| formula | thermal conductivity [W/(m K)], experimental |
|---|---|
| Pb (300 K) | 35.5 |
| Cu (approximate, near room temperature, 298 K) | 400 |